Reported measurements

Experiments find that BaS (Fm-3m, halite type) has a density of 4.38 g/cm³.
Experiment gives LiHF2 a density of 2.22 g/cm³.
Experiments find that S (273 K) has a density of 2.03 g/cm³.
Experiment gives As (gray, rhombohedral, 287 K) a density of 5.727 g/cm³.
Experiments find that SbSBr (Pnma, 298 K) has a density of 4.94 g/cm³.
Experiments find that Al2S3 (hexagonal) has a density of 2.32 g/cm³.
Experiments find that Cu0.6Co0.4Fe2O4 (Fd-3m, ceramic, spinel, X-ray density) has a density of 5.42 g/cm³.
Experiments find that B (powder, T-78 (tetragonal)) has a density of 2.33 g/cm³.
Experiments find that NaBF4 (orthorhombic, 293 K) has a density of 2.47 g/cm³.
Experiment gives Mg6Fe(OH)13CO3(H2O)4 (brugnatellite, calculated from X-ray cell) a density of 2.21 g/cm³.
Experiments find that AlHf (amorphous, mechanically alloyed powder, hot pressed to full density) has a density of 8.34 g/cm³.
Experiments find that Ba2P2O7 (listed as specific gravity) has a density of 3.9 g/cm³.
Experiments find that SiO2 (amorphous, approximate) has a density of 2.2 g/cm³.
Experiment gives AsS (realgar, 298 K) a density of 3.591 g/cm³.
Experiments find that HNO3(H2O) (Pna21, 194 K) has a density of 1.764 g/cm³.
Experiments find that TbB4 (tetragonal, theoretical density) has a density of 6.58 g/cm³.